Values from experiment

formula & method & linear thermal expansion coefficient [10⁻⁶/K] \\
\hline
SiC (α, along c, 600 K) & experiment & 4.6 \\